| composition | Debye temperature [K], lab-measured |
|---|---|
| LiBr (Fm-3m, NaCl structure, from elastic constants, elastic) | 246.8 |
| NbN0.91 (Fm-3m, B1, computed per mole of metal atoms only, calorimetric) | 307 |
| Ba8Cu16P30 (type-I clathrate, calorimetric) | 371 |
| Al (calorimetric) | 398 |
| Ti (fit where Cv is about half the Dulong-Petit value, calorimetric) | 380 |
| CuGaS2 (tetragonal) | 356 |
| VC0.5 (orthorhombic, calorimetric) | 490 |
| MnSi (calculated from measured elastic constants, elastic) | 660 |
| Nb (Im-3m, bcc, approximate, calorimetric) | 275 |
| Cu (from room-temperature elastic moduli, elastic, 298 K) | 345 |
| Zn (elastic) | 312 |
| Rh (fcc, calorimetric, 298 K) | 350 |
| Bi (low-temperature value, T < theta/100, calorimetric) | 119 |
| Zr | 296 |
| Mg0.9759Al0.0241 (Gruneisen theta from resistivity, resistivity) | 300 |
| Ti0.595Nb0.345Mn0.060 (Im-3m, bcc, beta-annealed and quenched, calorimetric) | 248 |
| Ti (P63/mmc, hcp, calorimetric, 298 K) | 380 |
| Bi2Te2.7Se0.3 (polycrystal, elastic) | 154.9 |
| Hf2Rh (annealed 2 h at 1300 C, calorimetric) | 178 |
| Pt (bulk value, not surface) | 234 |
| Cs (Im-3m, bcc, low-temperature value) | 40 |
| Ca (from heat capacity at T near half the Debye temperature, calorimetric) | 230 |
| Ta | 258 |
| Hf0.9Y0.2O2.1 (Fm-3m, fluorite, Hill average of measured single-crystal constants, elastic, 298 K) | 437 |
| Fe0.9934V0.0066 (minor C, Si, Mn, 0.27% Ni impurities, elastic, 298 K) | 475 |
| Cd2Re2O7 (alpha-pyrochlore, from low-temperature heat capacity, calorimetric) | 485 |
| Sn (polycrystal, from room-temperature elastic constants, elastic, 298 K) | 185 |
| Mo (fit where Cv is about half the Dulong-Petit value, calorimetric) | 380 |
| ZnTe (F-43m, zincblende, 300 K) | 204 |
| Sr8Al10Si36 (clathrate type-I, resistivity) | 300 |
| Hf (from heat capacity near T = half theta, calorimetric) | 195 |
| NaCl (Fm-3m, rock salt, Hill average of measured single-crystal constants, elastic, 300 K) | 306.1 |